formula & method & density [g/cm³] \\
\hline
InI (orthorhombic, 298 K) & experiment & 5.31 \\
Ni0.8095Fe0.1595Mo0.0310 & experiment & 8.77 \\